Values from experiment

[measured] Th (β, chemical diffusion, 100-400 ppm C, for C, 1713 to 1953 K): diffusion prefactor D0 = 0.022 cm²/s
[measured] Ni (below 1 at.% Mg, for Mg, 1323 to 1573 K): diffusion prefactor D0 = 0.44 cm²/s
[measured] Cu0.8Zn0.2 (α, chemical interdiffusion coefficient, for Zn, 973 to 1183 K): diffusion prefactor D0 = 0.36 cm²/s
[measured] SiO2 (amorphous, for H2, 673 to 1173 K): diffusion prefactor D0 = 0.00056 cm²/s
[measured] GaAs (intrinsic carrier density, from indiffusion profiles, Fermi-level analysis, for Si): diffusion prefactor D0 = 52000 cm²/s
[measured] Si (intrinsic Si, neutral-vacancy component, for P): diffusion prefactor D0 = 3.9 cm²/s
[measured] AlSb (for Cu): diffusion prefactor D0 = 0.0035 cm²/s
[measured] Nb (bcc, dilute solution, for C): diffusion prefactor D0 = 0.004 cm²/s